When K(NH3)4.5C36 (stage-2 graphite intercalation compound, ammonia-saturated, prepared in about 9 atm NH3, in the basal plane) is measured, the plasma energy is 3.12 eV.
When La0.7Ca0.3MnO2.96 (film, low temperature, ferromagnetic metallic phase, Drude fit, approximate) is measured, the plasma energy is 1.46 eV.
Researchers measured Cu and found that its plasma energy is 9.8 eV.
When Ag (Drude model parameter) is measured, the plasma energy is 9.1 eV.
Researchers measured Cu (Drude fit to measured dielectric function) and found that its plasma energy is 8.88 eV.
Researchers measured Nb (from infrared Drude fit) and found that its plasma energy is 7.91 eV.
When CoSi2 is measured, the plasma energy is 5.8 eV.
When Ni2Si is measured, the plasma energy is 2.4 eV.
Researchers measured Hg2.82AsF6 (Hg content nominal, from crystallography, in the basal plane, 298 K) and found that its plasma energy is 4.8 eV.
When K2Pt(CN)4Br0.3(H2O)3.2 (E parallel to chains, along c) is measured, the plasma energy is 2.9 eV.
Researchers measured GdP (free-carrier part after removing interband transitions; depends on sample's carrier density, 298 K) and found that its plasma energy is 1.53 eV.
When Au (300 K) is measured, the plasma energy is 8.2 eV.